Experiments find that MgF2 (polycrystal, at 4253 nm) has a refractive index of 1.3.